{"formula": "GaP (300 K)", "source": "lab-measured", "electron affinity [eV]": 4}